Reported measurements

formula & method & Debye temperature [K] \\
\hline
W (fit where Cv is about half the Dulong-Petit value, calorimetric) & experiment & 310 \\
I8Sn19.3Cu1.7Zn3P19.9 (type-I clathrate, from fit to thermal expansion) & experiment & 280 \\
Nb0.5Zr0.5 (polycrystal, arc-melted, annealed at 1000 C, calorimetric) & experiment & 202 \\
KI (from elastic constants, elastic) & experiment & 140 \\